Researchers measured TiO2 (at 589 nm, rutile, least principal value) and found that its refractive index is 2.616.